Researchers measured Ni31Si12 (γ, Ni31Si12 type) and found that its density is 7.6 g/cm³. When SiO2 (amorphous, F-doped, low OH) is measured, the density is 2.2 g/cm³. When ScBr3 is measured, the density is 3.9 g/cm³. Researchers measured CaSiO3 (amorphous) and found that its density is 2.9 g/cm³. Researchers measured CaTiSiO5 (titanite) and found that its density is 3.5 g/cm³. Researchers measured NaBO2(H2O)4 (triclinic) and found that its density is 1.7 g/cm³. When Se (given as specific gravity) is measured, the density is 4.8 g/cm³. Researchers measured CuCl (F-43m, nantokite, X-ray density) and found that its density is 4.1 g/cm³. When NbC0.99 (NaCl type) is measured, the density is 7.8 g/cm³. Researchers measured Po (293 K) and found that its density is 9.2 g/cm³. When SiC (ceramic, hot isostatically pressed, >99.5% SiC, zero porosity, guideline value) is measured, the density is 3.2 g/cm³. When Co (P63/mmc, hcp (A3), 293 K) is measured, the density is 8.7 g/cm³. Researchers measured Na2MoO4(H2O)2 (Pbca) and found that its density is 2.6 g/cm³. When Be4Si2O7(OH)2 (bertrandite, natural mineral, water content above ideal) is measured, the density is 2.6 g/cm³. When Sr4NaSb3O12 (cubic) is measured, the density is 5.5 g/cm³. Researchers measured Gd2S3 (α) and found that its density is 6.1 g/cm³. When K(Fe0.69Al0.31)(BP2O8(OH)) (triclinic, calculated from X-ray cell, 100 K) is measured, the density is 3 g/cm³. Researchers measured Ba(Sc0.5Ta0.5)O3 (perovskite-type) and found that its density is 7.1 g/cm³. Researchers measured Li2SO4 (I, 883 K) and found that its density is 2.1 g/cm³. Researchers measured K2CO3 (monoclinic, 292 K) and found that its density is 2.4 g/cm³. Researchers measured La2S3 (γ) and found that its density is 5 g/cm³. When Ti2O3 (R-3c, α-Al2O3 type, X-ray density, 300 K) is measured, the density is 4.6 g/cm³. Researchers measured PbS (galena, natural mineral, specific gravity, 1.86% Sb) and found that its density is 7.5 g/cm³. When Au (native gold, specific gravity) is measured, the density is 19 g/cm³. When Al (conductor-grade wire) is measured, the density is 2.7 g/cm³. Researchers measured FeSO4(H2O)7 (monoclinic) and found that its density is 1.9 g/cm³. When KAlSi3O8 (C2/m, orthoclase, specific gravity, natural mineral) is measured, the density is 2.6 g/cm³. Researchers measured Sn (at STP) and found that its density is 7.3 g/cm³. Researchers measured Co (P63/mmc, ε, hcp, 293 K) and found that its density is 8.9 g/cm³. Researchers measured LiAlSiO4 (hexagonal scalenohedral) and found that its density is 2.6 g/cm³. Researchers measured Si3N4 (ceramic, >99% purity) and found that its density is 3.2 g/cm³. Researchers measured Ca10Mg2Al4(SiO4)5(Si2O7)2(OH)4 (vesuvianite) and found that its density is 3.4 g/cm³.